- PbO2 (P42/mnm, rutile): unit cell (experimental) a = 4.93 Å, c = 3.37 Å
- (K0.88Na0.07Ca0.03)Fe2.4Ti0.22Mg0.12Mn0.05Al0.09Al1.2Si2.8O10(OH)1.4F0.22Cl0.05 (annite 1M): unit cell (experimental) a = 5.386 Å, b = 9.324 Å, c = 10.268 Å
- Ca2Mn(AsO4)2(H2O)2 (parabrandtite): unit cell (experimental) a = 5.89 Å, b = 7.03 Å, c = 5.64 Å
- MgGaMnO4 (Fd-3m, spinel): unit cell (experimental) a = 8.364 Å